formula, source, activation energy of diffusion [eV]
AlSb (for Cu), experimental, 0.36
"W (lattice diffusion, for Th)", experimental, 5.2037